composition & method & elastic constant C13 [GPa] \\
\hline
GaN (P63mc, film, wurtzite, on sapphire) & experiment & 114 \\
Hf (P63/mmc, hcp, contains 4.1 mass% Zr, 73 K) & experiment & 65.8 \\